KBiO3 is a semiconductor. Its band gap is around 2.04 eV.

KSb5S8 is a semiconductor. Its band gap is around 1.82 eV.